Values from experiment

According to lab measurements, Zn (298 K) has an elastic constant C66 of 67 GPa.
In the laboratory, SiO2 (quartz, adiabatic) shows an elastic constant C66 of 41 GPa.
According to lab measurements, FeSiO3 (ferrosilite, 298 K) has an elastic constant C66 of 49 GPa.
According to lab measurements, LiTaO3 (trigonal) has an elastic constant C66 of 93 GPa.
According to lab measurements, Fe2SiO4 (fayalite (olivine), 298 K) has an elastic constant C66 of 57 GPa.
In the laboratory, Mg0.8Fe0.2SiO3 (orthorhombic) shows an elastic constant C66 of 77.6 GPa.
In the laboratory, Re (P63/mmc, hcp, 298 K) shows an elastic constant C66 of 171.4 GPa.
According to lab measurements, Cs2SO4 (orthorhombic, 293 K) has an elastic constant C66 of 13.23 GPa.